Measured properties

Si (Fd-3m, diamond, along [001]) by measurement -> Young's modulus 130 GPa
BeO (ceramic, 298 K) by measurement -> Young's modulus 379 GPa
Cr by measurement -> Young's modulus 268 GPa
Be (fiber) by measurement -> Young's modulus 300 GPa
SiO2 (amorphous, fused silica, 298 K) by measurement -> Young's modulus 69 GPa
Si (film, polysilicon, 1.5 um thick) by measurement -> Young's modulus 136 GPa
Mg (wire) by measurement -> Young's modulus 41 GPa
Ni (along [111]) by measurement -> Young's modulus 300 GPa
Cr (whisker, along whisker axis) by measurement -> Young's modulus 240 GPa
NiAl (Pm-3m, B2) by measurement -> Young's modulus 206 GPa
In (in tension) by measurement -> Young's modulus 11 GPa
Ni (Fm-3m, polycrystal, fcc) by measurement -> Young's modulus 222 GPa